According to lab measurements, Co(NO3)2(H2O)6 has a heat of fusion of 8.7 kcal/mol.
According to lab measurements, Ga (I) has a heat of fusion of 1.336 kcal/mol.